TiC | experimental | Poisson's ratio 0.19